Reported measurements

| compound | static permittivity, experimental |
|---|---|
| Li2GeO3 (along a) | 7.1 |
| Ba4Sm3.733Nd5.6Ti18O54 (ceramic, at microwave frequency) | 83.4 |
| ZrO2 (film, approximate, doped with 10 at% Er) | 32 |
| TiO2 (10^4 to 10^7 Hz, along c, 298 K) | 170 |
| PbTiO3 (polycrystal, approximate, at 100 kHz, 298 K) | 200 |
| Bi2Zn0.6667Ta1.3333O7 (ceramic, approximate, microwave frequency) | 60 |
| CaCO3 (aragonite, natural crystal, Drensteinfurt, newer method, along c) | 6.55 |
| BaTiO3 (ceramic, eps33, constant stress (free), poled) | 1700 |
| Li2SO4(H2O) (tensor component eps11, along a, 298 K) | 5.6 |
| Sm2(MoO4)3 (orthorhombic, small-signal, along c, 298 K) | 12 |
| LiInSe2 (Pna21, orthorhombic) | 8.5 |
| Mg4(CO3)3(OH)2(H2O)3 (polycrystal, 298 K) | 5.13 |
| TiO2 (film, 750 nm gate dielectric film) | 41 |
| Al2O3 (99.9% pure) | 10.1 |
| GaP (cubic) | 11.1 |
| MgWO4 (component eps11, 5-500 kHz, 298 K) | 18 |
| SnO2 (P42/mnm, rutile, along c) | 9 |
| BaTiO3 (ceramic, piezoelectric ceramic) | 1200 |
| LiNbO3 (constant stress (unclamped), in the basal plane) | 84 |
| ZnS (at 35 GHz) | 8.39 |
| Al2O3 (ceramic, at 1 MHz, at least 99% pure) | 10 |
| K0.5Na0.5NbO3 (doped with 1% Ba) | 580 |
| LiNbO3 (y-cut plate, clamped in plane) | 50 |
| Ag2MoO4 (ceramic, microwave frequency, sintered at 450 °C) | 8.08 |
| BaF2 (Fm-3m, fluorite, 80 K) | 6.56 |
| Ta2O5 (film, anodized film) | 28 |
| Ca0.7Nd0.3Ti0.7Al0.3O3 (ceramic, rhombic perovskite, microwave) | 43.5 |
| BN (film, at 1 kHz, deposited on Cu, 448 K) | 4.4 |
| GaSb (zincblende) | 15 |
| SiC (P63mc, 6H, along a) | 9.66 |
| InP (cubic, 298 K) | 12.5 |
| Sr10Ce2Ti13O40 (ceramic, at microwave frequency) | 179 |